Values from experiment

According to lab measurements, Mo2N (fcc) has a unit cell of a = 4.169 Å.
In the laboratory, Ce2C3 (I-43d, Pu2C3 type) shows a unit cell of a = 8.455 Å.